Values from experiment

MnCo0.98Zr0.02Ge (Pnma, polycrystal, TiNiSi type, 5 K) by measurement -> magnetic order ferromagnetic